Experimental results

- AmOCl (critically assessed value from equilibrium constants, 298.15 K): formation enthalpy (lab-measured) -949.8 kJ/mol
- KBF4 (orthorhombic, 298 K): formation enthalpy (lab-measured) -1884.1 kJ/mol